Values from experiment

Researchers measured PdH0.85 and found that its superconducting temperature is 2.2 K. When K3HgC60 (cubic) is measured, the superconducting temperature is 2.7 K. When Ga (natural isotopic composition) is measured, the superconducting temperature is 1.1 K. Researchers measured PdH (H-implanted Pd, H/Pd ratio 1.0) and found that its superconducting temperature is 8.8 K. When YBa2(Cu0.9Zn0.1)3O7 (ceramic) is measured, the superconducting temperature is 10 K. When URu2Si2 (approximate value) is measured, the superconducting temperature is 0.8 K. When CoSi2 is measured, the superconducting temperature is 1.3 K. When (V0.93Mo0.07)3Si (Pm-3n, Cr3Si type) is measured, the superconducting temperature is 5.6 K. Researchers measured Sr2RuO4 (layered perovskite, approximate) and found that its superconducting temperature is 1.5 K. Researchers measured Bi2Ca2Sr2Cu3O10 (Ccc2, approximate maximum value) and found that its superconducting temperature is 110 K. When YBa2Cu3O7 (film, in situ film on SrTiO3, grown at 830 C) is measured, the superconducting temperature is 94 K. Researchers measured Mo (film, approximate value) and found that its superconducting temperature is 5 K. When YBa2Cu3O6.95 is measured, the superconducting temperature is 93 K. Researchers measured YBa2Cu3O6.97 (ceramic, before high-temperature surface activation) and found that its superconducting temperature is 92 K. Researchers measured V3Au (Pm-3n, A15, partly disordered, long-range order parameter 0.80) and found that its superconducting temperature is 0.7 K. When YBa2Cu3O6.40 (ortho-II, transition width 5 K) is measured, the superconducting temperature is 38 K. Researchers measured CaLaBa(Cu0.97Fe0.03)3O7 (P4/mmm, polycrystal, tetragonal, fresh sample) and found that its superconducting temperature is 59 K. Researchers measured Mo0.52Re0.48 and found that its superconducting temperature is 11 K. Researchers measured LaNiPO (P4/nmm, ZrCuSiAs type, undoped) and found that its superconducting temperature is 3 K. Researchers measured GaMo3 (Pm-3n, Cr3Si type) and found that its superconducting temperature is 1.2 K. When La0.48Y0.52 (R-3m, α-Sm type) is measured, the superconducting temperature is 1 K. When La0.25Na0.25K0.5Fe2As2 (I4/mmm, ThCr2Si2 type) is measured, the superconducting temperature is 23 K. Researchers measured Nb2Be17 (rhombohedral) and found that its superconducting temperature is 1.5 K. Researchers measured Mo6Se8 (approximate value) and found that its superconducting temperature is 6 K.